Measured properties

MnSn2 (tetragonal, 298 K) by measurement -> standard entropy 130.9 J/(mol K)
Al2SiO5 (kyanite, 298.15 K) by measurement -> standard entropy 84.47 J/(mol K)
Ba (298 K) by measurement -> standard entropy 62.8 J/(mol K)
K2S2O8 (triclinic) by measurement -> standard entropy 279 J/(mol K)